compound & method & Young's modulus [GPa] \\
\hline
SiC (density 3.128 g/cm3, 298 K) & experiment & 401 \\
Ta (543.2 K) & experiment & 179 \\
Al (technical grade) & experiment & 70 \\
Be (298 K) & experiment & 300 \\
Ni (single crystal or bulk) & experiment & 210 \\
Si (approximate value for cantilever material) & experiment & 170 \\
(ZrO2)0.97(Y2O3)0.03 (ceramic, tetragonal, approximate) & experiment & 240 \\
Ti3Al (α2) & experiment & 145 \\
Ba8Ag5Si41 (sample density 3.99 g/cm3, 298 K) & experiment & 122 \\
CsCl (Pm-3m, polycrystal, CsCl structure, Voigt-Reuss-Hill average of single-crystal constants, 298 K) & experiment & 25 \\
Ti3SnC2 (312 MAX phase, mean over grain orientations, 298 K) & experiment & 245 \\
Cu (polycrystal, recrystallised electrolytic copper, 293 K) & experiment & 125 \\
Sb (R-3m, A7) & experiment & 55 \\
SiC (ceramic, mirror-grade, density 3.05 g/cm3) & experiment & 390 \\
Bi & experiment & 31 \\
Fe3O4 (magnetite) & experiment & 219 \\
SiO2 (amorphous, glass) & experiment & 72 \\
GaP (along [011]) & experiment & 145 \\
Ti (polycrystal, wire, tensile modulus) & experiment & 117 \\
W (derived from single-crystal elastic compliances, along [100]) & experiment & 385 \\
Al3O3N (Fd-3m, spinel, 298 K) & experiment & 330 \\
ZrC & experiment & 441 \\
Al (in compression) & experiment & 70 \\
Si & experiment & 166 \\